Measured properties

Measurements on SnO2 (P42/mnm, cassiterite, X-ray density) yield a density of 6.993 g/cm³.
Measurements on ZnSb (orthorhombic) yield a density of 6.383 g/cm³.
By experiment, one obtains for Al (typical conductor material) a density of 2.7 g/cm³.
By experiment, one obtains for Na12K3Ca6Fe3Zr3Si26O73(OH)Cl2 (R3m, davinciite, calculated from X-ray cell) a density of 2.848 g/cm³.
By experiment, one obtains for Ti (given as specific gravity) a density of 4.55 g/cm³.
Measurements on MgH2 (P42/mnm, β, rutile type, calculated from unit cell) yield a density of 1.42 g/cm³.
Measurements on VCl2 (hexagonal) yield a density of 3.09 g/cm³.
Measurements on ZnP2 (tetragonal) yield a density of 3.51 g/cm³.
By experiment, one obtains for K2SO4 (298 K) a density of 2.7 g/cm³.
By experiment, one obtains for Al(OH)3 (powder, given as relative density) a density of 2.4 g/cm³.
By experiment, one obtains for O3 (solid, 77.4 K) a density of 1.728 g/cm³.
By experiment, one obtains for La2GeS5 (monoclinic) a density of 4.45 g/cm³.
By experiment, one obtains for AmOCl (P4/nmm) a density of 8.95 g/cm³.
Measurements on SrMg2Ga2N4 (tetragonal, calculated from X-ray cell, 173 K) yield a density of 4.77 g/cm³.
By experiment, one obtains for In (distorted fcc) a density of 7.3 g/cm³.
Measurements on Tl4SnTe3 (tetragonal, directly measured) yield a density of 8.6 g/cm³.
Measurements on MnSO4(H2O)3 (specific gravity, 288 K) yield a density of 2.356 g/cm³.
Measurements on KCl0.34Br0.66 (approximate, 290 K) yield a density of 2.518 g/cm³.
Measurements on Tb2S3 (orthorhombic) yield a density of 6.35 g/cm³.
Measurements on UB12 (face-centred cubic) yield a density of 5.65 g/cm³.
Measurements on B2O3 (amorphous) yield a density of 1.86 g/cm³.
By experiment, one obtains for Ca3MgSi2O8 (P21/c, merwinite) a density of 3.33 g/cm³.
By experiment, one obtains for Mn3B(PO4)(OH)6 (seamanite, calculated from X-ray cell) a density of 3.132 g/cm³.
By experiment, one obtains for Pd0.603Ag0.397 (from specific gravity) a density of 11.5 g/cm³.
By experiment, one obtains for Nd (293 K) a density of 6.95 g/cm³.
By experiment, one obtains for AuPb2BiTe2S3 (buckhornite, orthorhombic, calculated from X-ray cell) a density of 8.34 g/cm³.
By experiment, one obtains for C (Fd-3m, diamond, type IIa) a density of 3.52 g/cm³.
By experiment, one obtains for Cu (Fm-3m, fcc) a density of 8.98 g/cm³.
Measurements on Pb5Sb4S11 (α, monoclinic, mineral boulangerite, directly measured) yield a density of 5.98 g/cm³.
By experiment, one obtains for SrSO4 (orthorhombic) a density of 3.96 g/cm³.
By experiment, one obtains for IrP2 (P21/c, arsenopyrite, 298 K) a density of 9.33 g/cm³.
By experiment, one obtains for CuI (288 K) a density of 5.653 g/cm³.